Experimental results

formula, source, valence band width [eV]
LiCl, experimental, 4.5
"C60 (total width, approximate)", experimental, 23
"C (Fd-3m, diamond)", experimental, 24
LiF (film), experimental, 6.1
ZrS3 (upper p-like valence band only), experimental, 6.1
ZrTe3 (upper p-like valence band only), experimental, 5.9
"InAs (F-43m, zincblende, bottom edge of valence-band spectrum, uncorrected for broadening)", experimental, 13
"V2O5 (O 2p band, sample type not described)", experimental, 6
"Al (occupied conduction band width (Fermi energy), approximate)", experimental, 11
Co (d-band width only), experimental, 3.6
Na (occupied conduction band width), experimental, 2.8